compound, source, transition pressure [GPa]
"Zr (ω, to β, 298 K)", measured, 33.2
"Fe (Im-3m, bcc, to hcp, approximate)", measured, 13
"FeO (Fm-3m, rock salt (B1), to rhombohedrally distorted rB1 structure, approximate, 298 K)", measured, 17
"ErPO4 (I41/amd, xenotime, to monazite, onset, hydrostatic)", measured, 17.3
"Ce (Fm-3m, ccp, to collapsed ccp, isostructural)", measured, 0.76
"Bi2MoO6 (first pressure-induced transition, approximate)", measured, 2.8
"CdTe (Cmcm, to unsolved structure)", measured, 42
"ZnAl2Se4 (I-4, defect chalcopyrite, to disordered NaCl-type structure)", measured, 10.6
"Gd (to dfcc, 300 K)", measured, 33
"KNO3 (Pnma, II, to KNO3 IV, isosymmetric Pnma)", measured, 0.3
"HCl (molecular, to atomic lattice)", measured, 51
"Tb (hR24-Pr type, to mC4-Ce type, 298 K)", measured, 51
"SiO2 (Fe2N type, to CaCl2 type)", measured, 53
"SbBr3 (II, to phase III, 323 K)", measured, 0.66
"La (Fm-3m, fcc, to six-layer distorted fcc, hex(6), 298 K)", measured, 7
"KCl (high-pressure phase, to low-pressure phase, on decompression)", measured, 1.69
"AlSb (F-43m, zincblende, to high-pressure phase reported as NaCl structure)", measured, 8
"K8Si46 (clathrate, to amorphous phase, irreversible)", measured, 32
"RuO2 (P42/mnm, rutile, to orthorhombic CaCl2 structure)", measured, 11.8
"Pb0.99La0.01(Zr0.91Ti0.09)O3 (R3c, ceramic, rhombohedral ferroelectric R3c, to orthorhombic Pnma antiferroelectric, approximate onset on increasing pressure, 250 K)", measured, 0.35
"ZnTe (ZnTe-II, to second high-pressure phase, indexed as monoclinic, increasing pressure)", measured, 12
"CrMnFeCoNi (fcc, to hcp, onset, silicone oil medium, nanocrystalline 0.01 um grains, 298 K)", measured, 12.3
"Cs (Im-3m, bcc (Cs-I), to cF4-Cu type (Cs-II), 298 K)", measured, 2.3
"Hf (Hf(II), hexagonal ω, to Hf(III), cubic structure uncertain)", measured, 71
"SiO2 (P42/mnm, stishovite, to CaCl2-type structure, second-order, approximate)", measured, 50
"HgBr2 (between modifications II and III, 423 K)", measured, 2.4713
"MnO (P63/mmc, B8 (NiAs), paramagnetic insulator, first-order, to high-conductivity low-moment phase, 6.6% volume decrease, 298 K)", measured, 105
"SrO (Fm-3m, rock-salt (B1), to CsCl-type (B2) structure)", measured, 36
"InP (ZnS type, to NaCl or NiAs type, coordination 4 to 6)", measured, 11.6
"HgTe (Fm-3m, NaCl, to Cmcm, on pressure increase, 298 K)", measured, 10
"S (S-III (body-centered monoclinic, incommensurately modulated), to rhombohedral beta-Po structure, on pressure increase)", measured, 162
"SbCl3 (II, to phase III, 323 K)", measured, 0.58